Values from experiment

| compound | activation energy of diffusion [kcal/mol], measured |
|---|---|
| Te (for Te, along c, 578 to 673 K) | 40.25 |
| Cr0.26Fe0.74 (polycrystal, for Cr, 1123 to 1693 K) | 48.4 |
| Sn (for In, in the basal plane, 453 to 494 K) | 25.6 |
| Ag0.973Cd0.027 (for Ag, 773 to 1073 K) | 38.3 |
| Ti (polycrystal, β, low-activation-energy term of two-exponential fit, for Ni, 1203 to 1923 K) | 31.6 |
| Sb (for Sb, in the basal plane, 773 to 903 K) | 35.8 |
| Ti (polycrystal, beta, high-energy term of two-exponential fit, for Ni, 1198 to 1873 K) | 52.5 |
| C (P63/mmc, polycrystal, graphite, ZTA high-density graphite, trap-limited, for U) | 135.1 |